{"formula": "BaTe", "source": "measured", "bulk modulus [GPa]": 29.4}
{"formula": "Ti2GeC (MAX phase)", "source": "measured", "bulk modulus [GPa]": 211}
{"formula": "Si", "source": "measured", "bulk modulus [GPa]": 97.83}
{"formula": "Fe (P63/mmc, hcp, equation-of-state fit extrapolated to zero pressure)", "source": "measured", "bulk modulus [GPa]": 169.7}
{"formula": "HgTe (F-43m, zincblende, reciprocal of measured volume compressibility)", "source": "measured", "bulk modulus [GPa]": 38.5}
{"formula": "Sb (rhombohedral)", "source": "measured", "bulk modulus [GPa]": 38.2}
{"formula": "Ba6Si25 (298 K)", "source": "measured", "bulk modulus [GPa]": 65}
{"formula": "SiO2 (P42/mnm, stishovite, adiabatic, isotropic average, 298 K)", "source": "measured", "bulk modulus [GPa]": 316}